Gd2Fe17 | experimental | Curie temperature 204 °C
MnBi (pyrrhotite type) | experimental | Curie temperature 360 °C